Measured properties

[experimental] Cr2FeO4 (cubic, 293 K): density = 5 g/cm³
[experimental] NaF (Fm-3m, NaCl structure, X-ray density, 298 K): density = 2.8 g/cm³
[experimental] MgSO4(H2O)6 (C2/c, hexahydrite, 298 K): density = 1.7 g/cm³
[experimental] Al9N7O3 (27R, calculated from lattice parameters): density = 3.3 g/cm³
[experimental] FeO (wustite): density = 5.9 g/cm³
[experimental] Al4.66Si1.34O9.67 (Pbam, mullite, calculated from lattice parameters): density = 3.2 g/cm³
[experimental] Cu2(AsO4)(OH) (Pnnm, olivenite, calculated from X-ray cell): density = 4.5 g/cm³
[experimental] Al3Ti (tetragonal): density = 3.4 g/cm³